Measured properties

By experiment, one obtains for FeO (Fm-3m, rocksalt, nonstoichiometric Fe1-xO) a zone-centre LO phonon of 15.8 THz.
By experiment, one obtains for Si (Fd-3m, diamond, TO and LO degenerate at zone centre, 296 K) a zone-centre LO phonon of 15.53 THz.
Measurements on InSb yield a zone-centre LO phonon of 6 THz.